formula & method & cohesive energy [kJ/mol] \\
\hline
Li (enthalpy of atomization from standard state, 298 K) & experiment & 159 \\
W (atomisation enthalpy at 298 K from standard-state element, 298 K) & experiment & 851 \\